According to lab measurements, Li (polycrystal, for Cd, 355 to 449 K) has an activation energy of diffusion of 62.8 kJ/mol. In the laboratory, Cu0.9117Al0.0883 (polycrystal, for Cu, 1073 to 1313 K) shows an activation energy of diffusion of 197.2 kJ/mol. In the laboratory, Er (hexagonal, for Er, along c) shows an activation energy of diffusion of 301.6 kJ/mol. According to lab measurements, Ti (beta, second of two exponential terms, for Fe, 1193 to 1923 K) has an activation energy of diffusion of 230 kJ/mol. According to lab measurements, Zn (for Au, along c, 588 to 688 K) has an activation energy of diffusion of 124.3 kJ/mol. In the laboratory, Fe0.979V0.021 (polycrystal, for Hf, 1273 to 1673 K) shows an activation energy of diffusion of 290.1 kJ/mol. In the laboratory, Fe0.7Ni0.3 (polycrystal, chemical interdiffusion coefficient, for Ni, 1193 to 1573 K) shows an activation energy of diffusion of 251.1 kJ/mol. According to lab measurements, Au0.447Cu0.553 (interdiffusion, for Cu, 659 to 827 K) has an activation energy of diffusion of 173.2 kJ/mol. In the laboratory, Be (polycrystal, for C) shows an activation energy of diffusion of 158.6 kJ/mol. In the laboratory, Zr (α, for C, 873 to 1123 K) shows an activation energy of diffusion of 152 kJ/mol. According to lab measurements, Co (for Fe, 1081 to 1396 K) has an activation energy of diffusion of 260 kJ/mol. In the laboratory, Ni (Fm-3m, fcc, self-diffusion, for Ni, 1173 to 1473 K) shows an activation energy of diffusion of 293 kJ/mol.